Experimental results

In the laboratory, Si ((100) face, load 50 gf, 298 K) shows a Vickers hardness of 11.2 GPa.